Q: What linear thermal expansion coefficient has been measured for Pd (fcc, 294 K)?
A: 11.5 10⁻⁶/K.

Q: What linear thermal expansion coefficient has been measured for Ti0.836O0.164 (in the basal plane, 298 to 873 K)?
A: 11 10⁻⁶/K.

Q: What linear thermal expansion coefficient has been measured for Au (600 K)?
A: 15.9 10⁻⁶/K.

Q: What linear thermal expansion coefficient has been measured for B4C?
A: 5.37 10⁻⁶/K.

Q: What linear thermal expansion coefficient has been measured for Hf (P63/mmc, hcp, cold worked, 293 to 1144 K)?
A: 5.689 10⁻⁶/K.

Q: What linear thermal expansion coefficient has been measured for NaCl?
A: 44 10⁻⁶/K.

Task: give the experimental result for Ge (99.999% purity).
Answer: linear thermal expansion coefficient 5.92 10⁻⁶/K

Task: give the experimental result for Pt (commercially pure, annealed, 293 K).
Answer: linear thermal expansion coefficient 9.1 10⁻⁶/K

Q: What linear thermal expansion coefficient has been measured for SiO2 (tridymite, above the low-high transformations, 483 to 623 K)?
A: 13.6 10⁻⁶/K.

Task: give the experimental result for PrBaCo2O5 (double perovskite, oxygen content 5+delta).
Answer: linear thermal expansion coefficient 20 10⁻⁶/K

Q: What linear thermal expansion coefficient has been measured for ScAlO3 (perovskite, along b, 293 to 973 K)?
A: 7 10⁻⁶/K.

Task: give the experimental result for K (table's 0-100 C range extends above melting point).
Answer: linear thermal expansion coefficient 84 10⁻⁶/K

Task: give the experimental result for SrZr4(PO4)6 (ceramic, 298 K).
Answer: linear thermal expansion coefficient 3.2 10⁻⁶/K

Task: give the experimental result for La2O3 (300 to 1273 K).
Answer: linear thermal expansion coefficient 12.01 10⁻⁶/K

Q: What linear thermal expansion coefficient has been measured for Lu (along c, 500 K)?
A: 17 10⁻⁶/K.

Task: give the experimental result for ZrO2 (P21/c, monoclinic (baddeleyite), 293 to 1353 K).
Answer: linear thermal expansion coefficient 8 10⁻⁶/K